Laboratory data

composition, source, microindentation hardness [kgf/mm²]
OsB1.6, experimental, 1878
"Al2O3 (film, 1373 K)", experimental, 300
"Cr3C2 (50 g load, 293 K)", experimental, 2280
"Cr3Si (polycrystal, matrix of porous hot-pressed billet with Cr particles, 150 h milled 15:1, oxygen contaminated)", experimental, 1048